{"formula": "Mg1.84Fe0.16SiO4 (olivine, 298 K)", "source": "lab-measured", "density [g/cm³]": 3.3}